Values from experiment

composition	density (experimental) [g/cm³]
YbC2	8.1
GaN (P63mc, wurtzite)	6.07
MgSO4(H2O)7 (epsomite, specific gravity)	1.68
ZrS1.41 (Fd-3m, NaCl type superstructure, directly measured, not X-ray density)	4.6
K2Fe2(SO4)4(H2O)2	2.84
H2O (amorphous, high density amorphous ice, recovered to atmospheric pressure after compression at 77 K)	1.19
HgSe (cubic, 298 K)	8.21
CdI2 (298 K)	5.7
SnS (orthorhombic)	5.08
K2SiF6 (hieratite)	2.67
PbS (given as specific gravity)	7.58
Ce6Si4S17 (triclinic)	3.934
Be (hexagonal, theoretical density from unit cell, 298 K)	1.848
WP2 (C2/m, α)	9.3
BaCO3 (witherite, mineral, given as specific gravity)	4.3
K2Mg(CO3)2(H2O)4 (P21/c, baylissite, measured specific gravity)	2.01
CaCO3 (Pnma, aragonite, Pmcn setting)	2.928
Y2SiO5 (C2/c, X-ray density)	4.44
Pt0.8987Ir0.1013 (composition converted from weight percent)	21.53
Sc (298 K)	2.992
MnSnF6 (R-3, LiSbF6 type)	3.98
Cu3AsS4 (I-42m, luzonite)	4.38
MnAl2O4 (Fd-3m, galaxite)	4.077
PbO2 (P42/mnm, plattnerite, calculated from X-ray cell)	9.63